| Material | Eg (eV) |
|---|---|
| Ir₃Lu | 0 |
| Ir₄Lu₅Si₁₀ | 0 |
| Lu₂Fe₃Si₅ | 0 |
| LuNiAl | 0 |